GaAs (zincblende, density-of-states, 300 K) | measured | electron mass 0.067 m_e
HgTe | measured | electron mass 0.0244 m_e